Measured properties

[measured] Mn: cohesive energy = 68 kcal/mol
[measured] LiBr (Fm-3m, rock-salt): cohesive energy = 149 kcal/mol
[measured] As (heat of atomization at 298 K, 298 K): cohesive energy = 69 kcal/mol
[measured] Co (sublimation enthalpy at 298 K, 298 K): cohesive energy = 102 kcal/mol
[measured] Al (0 K): cohesive energy = 77 kcal/mol
[measured] K (enthalpy of atomisation at 298 K, 298 K): cohesive energy = 21 kcal/mol
[measured] Pr (300 K): cohesive energy = 86 kcal/mol
[measured] Po (heat of atomization at 300 K, 300 K): cohesive energy = 35 kcal/mol